Experimental results

Ce (fcc) | measured | density 6.75 g/cm³
La (293 K) | measured | density 6.18 g/cm³
ZnS (hexagonal (6mm)) | measured | density 3.98 g/cm³
U (orthorhombic, 293 K) | measured | density 19 g/cm³
NaAl2(AlSi3O10)(OH)2 (paragonite, specific gravity of mineral) | measured | density 2.85 g/cm³
Al7O3(BO3)(SiO4)3 (dumortierite, specific gravity, transparent Brazilian material) | measured | density 3.31 g/cm³
SiO2 (amorphous, film, LPCVD from SiH4 + O2 at 450 C, contains H) | measured | density 2.1 g/cm³
BaB2O4 (R3, β) | measured | density 3.84 g/cm³
Be3Al2Si6O18 (beryl, hydrothermal synthetic emerald, Cr-doped) | measured | density 2.67 g/cm³
Tl2O3 (black form, 288 to 298 K) | measured | density 10.19 g/cm³
CoCl2(H2O)6 (given as specific gravity) | measured | density 1.924 g/cm³
K3(UO2)2F7(H2O)2 (monoclinic, 293 K) | measured | density 4.108 g/cm³